{"formula": "BaCO3 (witherite)", "source": "lab-measured", "unit cell": "a = 5.31 Å, b = 8.9 Å, c = 6.43 Å"}
{"formula": "CrCuS4Sn (Fd-3m, spinel)", "source": "lab-measured", "unit cell": "a = 10.17 Å"}
{"formula": "Na2ZnGe2Se6 (tetragonal)", "source": "lab-measured", "unit cell": "a = 7.76 Å, c = 18.73 Å"}
{"formula": "ErFe4Al8 (I4/mmm, ThMn12 type)", "source": "lab-measured", "unit cell": "a = 8.73 Å, c = 5.04 Å"}
{"formula": "Ra (cI2, 298 K)", "source": "lab-measured", "unit cell": "a = 5.15 Å"}
{"formula": "HfZn2 (P63/mmc, MgNi2 type (C36))", "source": "lab-measured", "unit cell": "a = 5.19 Å, c = 16.89 Å"}
{"formula": "TiRe (Im-3m, bcc, disordered solid solution, nearly 50 at.% Re)", "source": "lab-measured", "unit cell": "a = 3.1 Å"}
{"formula": "Mg2(OH)2CO3(H2O)3 (artinite)", "source": "lab-measured", "unit cell": "a = 16.56 Å, b = 3.15 Å, c = 6.22 Å"}